composition	core-level binding energy (measured) [eV]
Zr (3d5/2, for Zr, 298 K)	178.9
Ni0.94Mo0.06 ((110) face, fcc, 2p3/2, for Ni)	852.8
LiNi0.79Co0.1Mn0.1Cr0.01O2 (2p3/2, fitted Mn4+ component, C 1s = 284.6 eV, for Mn)	642
CeRu2H4 (3d5/2, relative to Fermi level, for Ru)	280.1
CuF2 (2p3/2, for Cu, 300 K)	936.8
Tb (3p3/2, for Tb)	1612
Dy (5p, unsplit, for Dy)	26
Ru (N1 edge (4s), for Ru)	75